When LiNbO3 is measured, the piezoelectric coefficient e15 is 3.76 C/m².

Researchers measured Ba2NaNb5O15 (orthorhombic 2mm) and found that its piezoelectric coefficient e15 is 2.8 C/m².